formula, source, Young's modulus [GPa]
"Re (hcp, 293 K)", lab-measured, 431
"SiO2 (amorphous, fiber)", lab-measured, 73
"Al2O3 (ceramic, 3% porosity)", lab-measured, 377
"Al2O3 (ceramic, 99.5% Al2O3 ceramic)", lab-measured, 380
"CdS (polycrystal, hexagonal, polycrystal average from single-crystal data, 293 K)", lab-measured, 42
"Al (fcc, 99.996% pure)", lab-measured, 68.9
Ti (α (hexagonal)), lab-measured, 111
"SiO2 (amorphous, vitreous)", lab-measured, 72.4